{"formula": "K (atomization enthalpy at 298 K, 298 K)", "source": "measured", "cohesive energy [kJ/mol]": 90}
{"formula": "Sb (0 K)", "source": "measured", "cohesive energy [kJ/mol]": 265}
{"formula": "Sn (standard enthalpy of atomisation at 298.15 K, 298 K)", "source": "measured", "cohesive energy [kJ/mol]": 301.2}
{"formula": "C (graphite, atomisation enthalpy at 298 K, 298 K)", "source": "measured", "cohesive energy [kJ/mol]": 715}
{"formula": "Cs (standard enthalpy of sublimation)", "source": "measured", "cohesive energy [kJ/mol]": 79.9}
{"formula": "Mg (sublimation enthalpy to atoms)", "source": "measured", "cohesive energy [kJ/mol]": 147.1}
{"formula": "Mg (hcp, atomization enthalpy at 298 K, 298 K)", "source": "measured", "cohesive energy [kJ/mol]": 147.7}
{"formula": "Tb", "source": "measured", "cohesive energy [kJ/mol]": 391}